Values from experiment

Q: What density has been measured for Zr (commercial purity, typical value, 298 K)?
A: 6.5 g/cm³.

Task: give the experimental result for Al4C3 (R-3m, D71).
Answer: density 2.95 g/cm³

Q: What density has been measured for MgO (cubic, theoretical density)?
A: 3.57 g/cm³.

Q: What density has been measured for Be3Al2Si6O18 (P6/mcc, beryl (emerald), synthetic emerald, Linde)?
A: 2.68 g/cm³.

Task: give the experimental result for S (Fddd, α, orthorhombic).
Answer: density 2.06 g/cm³

Q: What density has been measured for Yb (Im-3m, β, bcc, high-temperature phase, actual measurement temperature unclear)?
A: 6.53 g/cm³.

Q: What density has been measured for Fe2(TeO3)2(SO4)(H2O)3 (Pna21, poughite, measured specific gravity)?
A: 3.75 g/cm³.

Task: give the experimental result for AlSb (F-43m, zincblende, 300 K).
Answer: density 4.26 g/cm³